Laboratory data

- MgAl2O4: elastic constant C11 (measured) 282 GPa
- Ba2NaNb5O15: elastic constant C11 (measured) 239 GPa
- Fe (α): elastic constant C11 (measured) 237 GPa
- TmTe (Fm-3m): elastic constant C11 (measured) 102 GPa
- KH2PO4: elastic constant C11 (measured) 71.7 GPa
- Fe (fcc, 1428 K): elastic constant C11 (measured) 154 GPa
- K2Pt(CN)4Br0.3(H2O)3 (first sound, protonated, tetragonal, 90 K): elastic constant C11 (measured) 39.5 GPa
- Pb (Fm-3m, fcc, 298 K): elastic constant C11 (measured) 49.5 GPa